Laboratory data

HgS (cinnabar, specific gravity, rounded) was studied experimentally, and its density equals 8.1 g/cm³.
As measured, SiO2 (tridymite) is found to have a density of 2.3 g/cm³.
As measured, (NH4)2CrO4 (monoclinic) is found to have a density of 1.9 g/cm³.
As measured, ZrC (theoretical density) is found to have a density of 6.7 g/cm³.